Experimental results

U (Im-3m, γ (bcc), high-temperature linear part of Arrhenius plot, for Cr) | measured | activation energy of diffusion 24.46 kcal/mol
Fe0.2Pd0.8 (polycrystal, for Pd, 1373 to 1523 K) | measured | activation energy of diffusion 64.8 kcal/mol
CoO (slightly Co-deficient oxide, in oxygen, for Co, 1273 to 1623 K) | measured | activation energy of diffusion 34.5 kcal/mol
La (polycrystal, for Au, 873 to 1073 K) | measured | activation energy of diffusion 18.1 kcal/mol
SiO2 (amorphous, commercial silica glass, for Na, 443 to 523 K) | measured | activation energy of diffusion 28.3 kcal/mol
FeS (P63/mmc, NiAs type, for Fe, along c, 623 to 970 K) | measured | activation energy of diffusion 21.2 kcal/mol
Ni0.92Cr0.08 (for Ni) | measured | activation energy of diffusion 65.5 kcal/mol
H2O (ice, approximate value, for H) | measured | activation energy of diffusion 16 kcal/mol